Values from experiment

NdP5O14 was studied experimentally, and its monoclinic angle β equals 90 °.

Ag6Si2O7 (monoclinic) was studied experimentally, and its monoclinic angle β equals 110 °.